Measured properties

Measurements on LiBa5GaN3F5 (orthorhombic, calculated from X-ray cell) yield a density of 5.531 g/cm³.
Measurements on B (273 K) yield a density of 2.32 g/cm³.
By experiment, one obtains for Mg3(PO4)2(H2O)8 (C2/c, bobierrite, measured specific gravity) a density of 2.195 g/cm³.
By experiment, one obtains for MnAl2Si2O6(OH)4 (Ccce, carpholite, calculated from X-ray cell) a density of 3.031 g/cm³.